compound & method & unit cell \\
\hline
LiIO3 (P42/n, β, 298 K) & experiment & a = 9.733 Å, c = 6.157 Å \\
OsSe2 (cubic) & experiment & a = 5.945 Å \\